The conduction band of ytterbium hexaboride (YbB₆) lies around 0.3 eV above its valence band. The band gap of YOs₃B₂ is 0 eV, as it is metallic.